compound, source, work function [eV]
"TiN (film, ion-plasma coating, glow-discharge cleaned)", lab-measured, 3.82
Tl, lab-measured, 3.76